Q: What unit cell has been measured for Pt3Mg (Pm-3m, Cu3Au type)?
A: a = 3.906 Å.

Task: give the experimental result for Ti6Sn5 (α, Nb6Sn5 type).
Answer: unit cell a = 16.93 Å, b = 9.144 Å, c = 5.735 Å

Task: give the experimental result for TiGa (P4/mmm, L1_0).
Answer: unit cell a = 3.968 Å, c = 3.97 Å

Task: give the experimental result for CaLu2S4 (Yb3S4 type).
Answer: unit cell a = 12.767 Å, b = 3.829 Å, c = 12.958 Å

Task: give the experimental result for Cr3C2 (orthorhombic).
Answer: unit cell a = 2.827 Å, b = 5.53 Å, c = 11.48 Å

Q: What unit cell has been measured for CsBSi2O6 (orthorhombic, metastable, prepared by glass crystallization at about 800 C)?
A: a = 6.592 Å, b = 11.825 Å, c = 12.62 Å.

Task: give the experimental result for Zr7Ni10 (Zr-rich off-stoichiometric, unannealed alloy).
Answer: unit cell a = 12.365 Å, b = 9.172 Å, c = 9.208 Å

Q: What unit cell has been measured for CdBr2 (R-3m, CdCl2 type)?
A: a = 3.985 Å.

Task: give the experimental result for Si (rounded to two significant digits, 298 K).
Answer: unit cell a = 5.4 Å

Q: What unit cell has been measured for Al (unirradiated, 294 K)?
A: a = 4.051 Å.

Task: give the experimental result for Pu (α, 293 K).
Answer: unit cell a = 6.182 Å, b = 4.822 Å, c = 10.964 Å

Task: give the experimental result for Y3Ga5O12 (Ia-3d, garnet).
Answer: unit cell a = 12.3 Å

Q: What unit cell has been measured for LuS (Fm-3m, NaCl type)?
A: a = 5.35 Å.

Task: give the experimental result for TlFeF3 (Pm-3m, cubic perovskite).
Answer: unit cell a = 4.188 Å

Q: What unit cell has been measured for Na3Mn(PO4)(CO3) (sidorenkite, natural sample, about 0.89 Mn per formula)?
A: a = 8.979 Å, b = 6.729 Å.

Task: give the experimental result for Fe5Zn21 (Γ, γ-brass).
Answer: unit cell a = 8.98 Å

Task: give the experimental result for Ca4Fe2(PO4)4(OH)2(H2O)3 (xanthoxenite, triclinic, natural mineral with minor Mn).
Answer: unit cell a = 6.7 Å, b = 8.85 Å, c = 6.54 Å

Q: What unit cell has been measured for Li2MoO4 (R-3)?
A: a = 14.338 Å, c = 9.588 Å.

Task: give the experimental result for CdS (hexagonal).
Answer: unit cell a = 4.135 Å, c = 6.749 Å

Q: What unit cell has been measured for Cu2CoSiS4 (tetragonal)?
A: c = 10.316 Å.

Q: What unit cell has been measured for Pb2SO5 (monoclinic)?
A: a = 13.753 Å, b = 5.697 Å, c = 7.064 Å.

Q: What unit cell has been measured for LiU2(PO4)3 (monoclinic)?
A: a = 17.39 Å, b = 6.73 Å, c = 8.04 Å.

Task: give the experimental result for CuInSe2 (film, chalcopyrite, in-plane, Cu-rich MBE film on GaAs (001)).
Answer: unit cell a = 5.788 Å

Task: give the experimental result for NdCoO3 (perovskite, only a listed).
Answer: unit cell a = 3.777 Å